{"formula": "YbMn0.95Cr0.05O3 (hexagonal)", "source": "experimental", "unit cell": "a = 6.05 Å, c = 11.34 Å"}
{"formula": "Co3V2O8 (orthorhombic)", "source": "experimental", "unit cell": "a = 6.03 Å, b = 11.486 Å, c = 8.312 Å"}